Values from experiment

formula, source, gap (negative if inverted) [meV]
HgTe (300 K), experimental, -122